## Si (p-type, 0.078 ohm m, along [111])
Measured results
Young's modulus: 187 GPa

## Si3N4 (P63, β, along a)
Measured results
Young's modulus: 280 GPa

## Al2O3 (ceramic, approximate, fine-grained engineering ceramic)
Measured results
Young's modulus: 390 GPa

## SiC (1473 K)
Measured results
Young's modulus: 352 GPa

## Cr2AlC (211 MAX phase)
Measured results
Young's modulus: 282 GPa

## Ce (fcc)
Measured results
Young's modulus: 30.6 GPa

## Fe (polycrystal, α, minimum over directions in textured polycrystal, 298 K)
Measured results
Young's modulus: 196 GPa

## Ti (polycrystal, commercially pure, sintered 1200 °C for 6 h)
Measured results
Young's modulus: 94.4 GPa

## AlN (ceramic, technical ceramic, density 3.0 g/cm3)
Measured results
Young's modulus: 300 GPa

## Nb3Sn (polycrystal, filaments in bronze-matrix conductor, separated from composite curve, 4.2 K)
Measured results
Young's modulus: 130 GPa

## Si (film, polysilicon, 2.0 um thick)
Measured results
Young's modulus: 137 GPa

## BN (ceramic, hexagonal, hot isostatically pressed, porosity up to 2%)
Measured results
Young's modulus: 45 GPa